Reported measurements

## Yb0.3Y2.7Al5O12 (garnet, 10 at.% Yb doped)
Measured results
thermal conductivity: 6 W/(m K)

## KI (cubic, 300 K)
Measured results
thermal conductivity: 2.1 W/(m K)

## C (monolayer, graphene, exfoliated, supported on SiO2/Si, approximate, in the basal plane, 298 K)
Measured results
thermal conductivity: 600 W/(m K)

## LiNO3 (solid)
Measured results
thermal conductivity: 1.37 W/(m K)

## CaO (1273 K)
Measured results
thermal conductivity: 7.96 W/(m K)

## Sn (77 K)
Measured results
thermal conductivity: 80 W/(m K)

## Fe (bcc)
Measured results
thermal conductivity: 78.2 W/(m K)

## Co (total, at twice the Debye temperature)
Measured results
thermal conductivity: 57 W/(m K)